By experiment, one obtains for CaHo2S4 (Yb3S4 type) a unit cell of a = 12.9 Å, b = 13.04 Å, c = 3.86 Å.
By experiment, one obtains for Bi0.8La0.2FeO3 (R3c, ceramic, rhombohedral R3c) a unit cell of a = 5.56 Å, c = 13.76 Å.
Measurements on NiTh(NO3)6(H2O)8 yield a unit cell of a = 9.08 Å, b = 8.76 Å, c = 13.63 Å.
By experiment, one obtains for Y2O2Bi (I4/mmm, polycrystal, ThCr2Si2 type, nominal O content x = 2.0, excess interstitial O) a unit cell of a = 3.87 Å, c = 13.28 Å.
By experiment, one obtains for Ce (hcp) a unit cell of a = 3.65 Å.
Measurements on NdLiGe2 (CaLiGe2 type) yield a unit cell of a = 7.73 Å, b = 3.92 Å, c = 10.56 Å.
Measurements on TiCr2 (hexagonal) yield a unit cell of a = 4.93 Å.
Measurements on CaCrO4 (tetragonal) yield a unit cell of a = 7.26 Å.
Measurements on Fe2.92Ti0.08O4 (Fd-3m, inverse spinel) yield a unit cell of a = 8.42 Å.
Measurements on Bi2LaNbTiO9 (Aurivillius, orthorhombic) yield a unit cell of a = 5.43 Å, b = 5.44 Å, c = 25 Å.
By experiment, one obtains for Y3NiGe2 (La3NiGe2 type) a unit cell of a = 11.3 Å, b = 4.21 Å, c = 11.3 Å.
By experiment, one obtains for Lu2Fe3Si5 (P4/mnc, Sc2Fe3Si5 type) a unit cell of a = 10.34 Å, c = 5.38 Å.
By experiment, one obtains for Cu2BaGeS4 (trigonal) a unit cell of a = 6.21 Å.
By experiment, one obtains for WOF4 (monoclinic) a unit cell of a = 9.65 Å, b = 14.42 Å, c = 5.15 Å.
By experiment, one obtains for CuNd3SiS7 (hexagonal) a unit cell of a = 10.12 Å.
By experiment, one obtains for Mn3Zn0.96N (R-3, polycrystal, M_NTE antiferromagnetic, trigonal, magnetic cell, sqrt3 x cubic a, 160 K) a unit cell of c = 6.78 Å.
By experiment, one obtains for Ba4.5Ca1.5Nd2Fe4O15 (P63mc, Ba6Nd2Al4O15 type) a unit cell of a = 11.62 Å, c = 6.92 Å.
Measurements on Cu(UO2)2(AsO4)2(H2O)8 (P42/n, meta-zeunerite) yield a unit cell of a = 7.12 Å, c = 17.45 Å.
Measurements on CeSF (P4/nmm, powder, PbFCl type) yield a unit cell of c = 6.92 Å.
By experiment, one obtains for SmIr3B2 (ErIr3B2 type) a unit cell of a = 5.49 Å, b = 9.51 Å, c = 3.08 Å.
Measurements on LiYbF4 (I41/a, scheelite) yield a unit cell of a = 5.13 Å, c = 10.59 Å.
By experiment, one obtains for SrZrO3 (orthorhombic perovskite) a unit cell of a = 5.79 Å, b = 8.19 Å, c = 5.82 Å.
By experiment, one obtains for V (bcc, 293 K) a unit cell of a = 3.03 Å.
By experiment, one obtains for Co(NH3)6SO4Br (Fm-3m, K2PtCl6 type (J1_1)) a unit cell of a = 10.53 Å.
By experiment, one obtains for Fe(OH)2 (P-3m1, CdI2 type (C6)) a unit cell of a = 3.25 Å.
Measurements on NaCrSe2 (R-3m, F5_1 type) yield a unit cell of a = 3.71 Å, c = 20.29 Å.
By experiment, one obtains for LiFe(WO4)2 a unit cell of a = 9.26 Å, b = 11.38 Å, c = 4.91 Å.
By experiment, one obtains for Co4(OH)8CoOBr (green cobalt hydroxybromide type) a unit cell of a = 3.08 Å.
Measurements on Ta63Te37 (dodecagonal quasicrystal, period along twelvefold axis) yield a unit cell of c = 20.7 Å.
Measurements on ScCoB4 (298 K) yield a unit cell of a = 5.76 Å, b = 11.17 Å, c = 3.25 Å.
By experiment, one obtains for Zr(SO4)2 (α) a unit cell of a = 8.61 Å, b = 5.45 Å, c = 10.89 Å.
By experiment, one obtains for Li2ZnGe (F-43m, cubic, 173 K) a unit cell of a = 6.11 Å.